Table 2. Bandgap of some solids
Material	E_g (eV)
Os3Th7	0
LaOs4Sb12	0
Sb2Os	0.2
Cr3Os	0
PrOs4P12	0
W3Os	0
Os2Lu	0
ThOs3B2	0
OsNb3	0
YbOs4Sb12	0